{"formula": "Fe2.44Ti0.56O4 (approximate value, along [111], 77 K)", "source": "experimental", "saturation magnetostriction [10⁻⁶]": 300}
{"formula": "Fe76Cr4P13C7 (amorphous, melt-quenched ribbon, 298 K)", "source": "experimental", "saturation magnetostriction [10⁻⁶]": 18.5}
{"formula": "Fe0.909Al0.091 (along [100], 293 K)", "source": "experimental", "saturation magnetostriction [10⁻⁶]": 40}
{"formula": "Fe67.5B29.5Si3 (amorphous, film, as-deposited, rf sputtered on glass)", "source": "experimental", "saturation magnetostriction [10⁻⁶]": 29.5}